Laboratory data

composition	unit cell (measured)
Tl0.48K0.52Fe1.50Se2 (I4/mmm, powder, ThCr2Si2 type)	a = 3.9 Å, c = 13.99 Å
Cu2ZnSnS4 (kesterite)	a = 5.4 Å, c = 10.9 Å